Experiments find that Li35In45Ba39N9 (tetragonal) has a unit cell of a = 15.3 Å, c = 30.68 Å. Experiments find that Tl2CdGeSe4 (tetragonal) has a unit cell of a = 8.01 Å, c = 6.72 Å. Experiments find that AgReO4 (I41/a, scheelite type) has a unit cell of c = 11.81 Å. Experiments find that Cs4Sn2Te7 (monoclinic) has a unit cell of a = 16.49 Å, b = 7.86 Å, c = 19.04 Å. Experiments find that U(SO4)2(H2O)4 has a unit cell of a = 14.66 Å, b = 11.09 Å, c = 5.68 Å. Experiments find that Cr (293 K) has a unit cell of a = 2.88 Å. Experiment gives V3B4 a unit cell of a = 3.03 Å, b = 13.18 Å, c = 2.97 Å. Experiments find that NiAs3 (Im-3, chloanthite) has a unit cell of a = 8.28 Å. Experiment gives GaSe (ε) a unit cell of c = 15.95 Å. Experiment gives AgFe2S3 (argentopyrite) a unit cell of a = 6.64 Å, b = 11.47 Å, c = 6.45 Å. Experiments find that Mg2Y (hexagonal, hP12) has a unit cell of a = 6.04 Å, c = 9.8 Å. Experiment gives InPS4 (tetragonal) a unit cell of c = 9.06 Å. Experiment gives H2O (P63/mmc, ice Ih, 250 K) a unit cell of a = 4.52 Å, c = 7.36 Å. Experiments find that AlPO4 (F-43m, cubic high-temperature, 1320 K) has a unit cell of a = 7.21 Å. Experiments find that CsZnSmTe3 (orthorhombic, 153 K) has a unit cell of a = 4.44 Å, b = 16.68 Å, c = 11.77 Å. Experiments find that Sm2SnS5 (orthorhombic) has a unit cell of a = 11.28 Å. Experiments find that GdFe2Ge2 (I4/mmm, powder, ThCr2Si2 type) has a unit cell of a = 3.99 Å. Experiments find that Sm0.75Y0.25S (Fm-3m, rock salt, 300 K) has a unit cell of a = 5.66 Å. Experiments find that Ni2P (P-62m, powder, Ni2P type, 298 K) has a unit cell of a = 5.86 Å. Experiment gives AlFe3 (bcc-type subcell, half the D03 cell edge, 293 K) a unit cell of a = 2.9 Å. Experiment gives Tl2CrO4 (beta-K2SO4 type) a unit cell of a = 5.91 Å, b = 10.68 Å. Experiments find that K3Yb(OB(OH)2)2(HOPO3)2 (trigonal) has a unit cell of a = 5.68 Å, c = 36.59 Å. Experiment gives Zn4Be3Si3O12S (P-43n, genthelvite) a unit cell of a = 8.15 Å. Experiments find that Nd0.3Ho2.7Fe21.2Co6V1.8 (Nd3(Fe,Ti)29 type) has a unit cell of a = 10.49 Å, b = 8.44 Å, c = 9.63 Å. Experiments find that ZnSe (298 K) has a unit cell of a = 5.67 Å. Experiments find that Bi2Sr2CaCu2O8 (Bi2212, oxygen content 8-δ) has a unit cell of a = 5.41 Å, b = 5.42 Å, c = 30.93 Å. Experiments find that Cu2BaGeS4 (trigonal) has a unit cell of a = 6.21 Å. Experiments find that Sc (Im-3m, β, bcc, 1623 K) has a unit cell of a = 3.75 Å. Experiments find that Tl2Ta2O6 (Fd-3m) has a unit cell of a = 10.66 Å. Experiment gives Au4V (Fm-3m, disordered fcc, disordered) a unit cell of a = 4.04 Å. Experiment gives PtFe (tetragonal) a unit cell of a = 3.84 Å. Experiment gives Fe2O3 (γ, tetragonal) a unit cell of a = 8.34 Å, c = 25.02 Å.